## Bi2Ca3
Measured results
formation enthalpy: -528 kJ/mol

## Cu3As (298.15 K)
Measured results
formation enthalpy: -12 kJ/mol